Experimental results

- NbC (298 K): thermal conductivity (measured) 14 W/(m K)
- TiC (ceramic, 298 K): thermal conductivity (measured) 30 W/(m K)
- BeO (99.5% BeO, 300 K): thermal conductivity (measured) 272 W/(m K)
- Al6Si2O13 (ceramic, mullite, 11.4% porosity, 500 K): thermal conductivity (measured) 4.8 W/(m K)
- TiC0.88 (70 K): thermal conductivity (measured) 27 W/(m K)
- Ti (approximate value, 300 K): thermal conductivity (measured) 20 W/(m K)
- MoS2 (film, vertically oriented few-layer): thermal conductivity (measured) 100 W/(m K)
- Cu (low-temperature peak value): thermal conductivity (measured) 10000 W/(m K)